compound, source, shear modulus [GPa]
"Cu (annealed, 298 K)", lab-measured, 46
"Ca3Ga2Ge3O12 (Ia-3d, garnet, average from measured elastic constants)", lab-measured, 71
"W (polycrystal, averaged literature data, extrapolated to 0 K with empirical linear temperature law, 0 K)", lab-measured, 153.96
"Zn (polycrystal, 293 K)", lab-measured, 42
"Sm0.20Y0.80S (Fm-3m, NaCl type, along [100])", lab-measured, 29
"Si (polycrystal, isotropic aggregate, averaged from measured single-crystal elastic constants, 300 K)", lab-measured, 66.6
"Zn (hexagonal, torsion modulus about this axis, computed from single-crystal elastic constants, along c)", lab-measured, 38.3
"Zn (P63/mmc, hcp)", lab-measured, 37.27